{"formula": "HoMnO3 (hexagonal, Curie-Weiss fit above the Néel temperature TN1)", "source": "experimental", "Curie-Weiss temperature [K]": -35}
{"formula": "LiMnPO4 (Pnma, orthorhombic)", "source": "experimental", "Curie-Weiss temperature [K]": -80}
{"formula": "YbBa2Cu3O7 (oxygen deficiency delta unspecified; Curie-Weiss fit)", "source": "experimental", "Curie-Weiss temperature [K]": -9.49}
{"formula": "TmCo2B2C", "source": "experimental", "Curie-Weiss temperature [K]": -4.5}
{"formula": "ThCo2Ge2 (I4/mmm, ThCr2Si2 type)", "source": "experimental", "Curie-Weiss temperature [K]": 30}
{"formula": "EuFe2P2", "source": "experimental", "Curie-Weiss temperature [K]": 39}
{"formula": "CrF3 (R-3c, VF3 type)", "source": "experimental", "Curie-Weiss temperature [K]": -124}
{"formula": "DyVO4 (fit between 3 K and 14 K, in the Jahn-Teller distorted orthorhombic phase, along a)", "source": "experimental", "Curie-Weiss temperature [K]": -3}
{"formula": "DyMn6Sn6", "source": "experimental", "Curie-Weiss temperature [K]": 138}
{"formula": "FeSO4(H2O)7 (Curie-Weiss fit to paramagnetic susceptibility)", "source": "experimental", "Curie-Weiss temperature [K]": -1}
{"formula": "NdRh4B4 (P42/nmc, CeCo4B4 type, fit 20-300 K, sample with about 15% of Nd in NdRh6B4 impurity)", "source": "experimental", "Curie-Weiss temperature [K]": -6.2}
{"formula": "RbO2 (II)", "source": "experimental", "Curie-Weiss temperature [K]": -12}
{"formula": "Mn0.25TaS2 (fit below 650-700 K)", "source": "experimental", "Curie-Weiss temperature [K]": 113}
{"formula": "MnSe2 (Pa-3, cubic)", "source": "experimental", "Curie-Weiss temperature [K]": -483}
{"formula": "Fe0.49Rh0.51 (paramagnetic Curie point)", "source": "experimental", "Curie-Weiss temperature [K]": 640}
{"formula": "LaMnO3 (monoclinic, Mn4+-free, vacuum annealed at 1500 °C, fit below structural transition)", "source": "experimental", "Curie-Weiss temperature [K]": 65}
{"formula": "TbCoSi3", "source": "experimental", "Curie-Weiss temperature [K]": -22}
{"formula": "CoCr0.175Ga0.825 (quenched)", "source": "experimental", "Curie-Weiss temperature [K]": 200}
{"formula": "NdRu4As12 (filled skutterudite, Curie-Weiss fit below 10 K)", "source": "experimental", "Curie-Weiss temperature [K]": 2.3}
{"formula": "GdMn12", "source": "experimental", "Curie-Weiss temperature [K]": -25}
{"formula": "RbMnF3", "source": "experimental", "Curie-Weiss temperature [K]": -136}
{"formula": "UPd2Sn", "source": "experimental", "Curie-Weiss temperature [K]": -77}
{"formula": "EuSO4", "source": "experimental", "Curie-Weiss temperature [K]": -4}
{"formula": "Ce3S4", "source": "experimental", "Curie-Weiss temperature [K]": -46.6}
{"formula": "Gd0.5Er0.5Cr0.5Mn0.5O3 (high-temperature paramagnetic region, 100 Oe)", "source": "experimental", "Curie-Weiss temperature [K]": -21.48}
{"formula": "EuOs4Sb12 (Im-3, filled skutterudite)", "source": "experimental", "Curie-Weiss temperature [K]": 8}
{"formula": "ZnCu3(OH)6Cl2", "source": "experimental", "Curie-Weiss temperature [K]": -241}
{"formula": "Ce2Sn", "source": "experimental", "Curie-Weiss temperature [K]": -13}
{"formula": "Mg0.2Mn0.8WO4", "source": "experimental", "Curie-Weiss temperature [K]": -58}
{"formula": "CeAl", "source": "experimental", "Curie-Weiss temperature [K]": 4}
{"formula": "MnF3 (C2/c, monoclinic, distorted VF3 type)", "source": "experimental", "Curie-Weiss temperature [K]": 2}
{"formula": "EuLu2S4 (Pnma, CaFe2O4 type)", "source": "experimental", "Curie-Weiss temperature [K]": -4}